| compound | thermal conductivity [W/(cm K)], experimental |
|---|---|
| Os (at 273 or 293 K) | 0.88 |
| NbC (ceramic, hot-pressed, density 7.62 g/cm3, 554.8 K) | 0.317 |
| Cu (1000 K) | 3.56 |
| TlBr (cubic, 343.2 K) | 0.00586 |
| Y (P63/mmc, hcp, 300 K) | 0.17 |
| C (Fd-3m, diamond, natural type Ia, maximum of k(T), 70 to 80 K) | 33 |
| Bi (rhombohedral, along c, 300 K) | 0.053 |
| Mg (293 K) | 1.62 |